formula, source, Debye temperature [K]
Mo3Si, measured, 450
"LaIn3 (Grüneisen-Bloch fit to resistivity, resistivity)", measured, 153